Values from experiment

composition & method & unit cell \\
\hline
RbC16 (KC16 type) & experiment & a = 4.94 Å, c = 17.95 Å \\
La2Ni7 (P63/mmc, Ce2Ni7 type) & experiment & a = 5.065 Å, c = 24.71 Å \\
Fe2.34Mg0.49O4 (powder, maghemite) & experiment & a = 8.349 Å, c = 25.06 Å \\
TiBe (hexagonal) & experiment & a = 3.203 Å, c = 3.693 Å \\
Mg4CuAl6 (cubic bcc, cell of 161 atoms) & experiment & a = 14.25 Å \\
LiPr(SO4)2 (monoclinic, P21/b setting, unique axis c, gamma 105.25 deg) & experiment & a = 13.69 Å, b = 7.005 Å, c = 6.692 Å \\
Na3YSi3O9 & experiment & a = 15.033 Å, b = 15.142 Å, c = 15.213 Å \\
Gd3Sc1.6Ga3.4O12 (Ia-3d, garnet, melt-grown) & experiment & a = 12.543 Å \\
K0.95Li0.05Ta0.50Nb0.50O3 (P4mm, tetragonal perovskite, 298 K) & experiment & a = 3.981 Å, c = 3.984 Å \\
Sr (fcc, 298 K) & experiment & a = 6.085 Å \\
Gd2O3 (cubic cell) & experiment & a = 10.813 Å \\
Li0.12Na0.88Ta0.7Nb0.3O3 (ceramic, orthorhombic Pbnm, hyper-hardened (rapidly quenched)) & experiment & a = 5.46 Å, b = 5.524 Å, c = 7.774 Å \\
PtS (P42/mmc, tetragonal) & experiment & a = 3.48 Å, c = 6.11 Å \\
USi (FeB type (B27)) & experiment & a = 7.665 Å, b = 3.908 Å, c = 5.661 Å \\
K2NbOF5(H2O) (monoclinic) & experiment & a = 6.241 Å, b = 6.197 Å, c = 17.935 Å \\
SrB6 & experiment & a = 4.198 Å \\
YScO3 (GdFeO3 type) & experiment & a = 5.431 Å, b = 5.712 Å, c = 7.894 Å \\
YbSnS3 (triclinic) & experiment & a = 8.3 Å, b = 8.42 Å, c = 11.8 Å \\
C60 (fcc) & experiment & a = 14.198 Å \\
(NH4)3Rh(NO2)6 (cubic) & experiment & a = 10.91 Å \\
Er2Ba4Cu7O15 (247, O15-delta) & experiment & a = 3.847 Å, b = 3.873 Å, c = 50.44 Å \\
UN (Fm-3m, NaCl type) & experiment & a = 4.892 Å \\
Ba2YCu3O6.7 (292 K) & experiment & a = 3.834 Å, b = 3.883 Å, c = 11.75 Å \\
HgS (cubic) & experiment & a = 5.851 Å \\